Values from experiment

When Cd (P63/mmc, distorted hexagonal close-packed) is measured, the unit cell is a = 2.98 Å, c = 5.62 Å.

When NpSb (Fm-3m, rocksalt, arc-melted) is measured, the unit cell is a = 6.25 Å.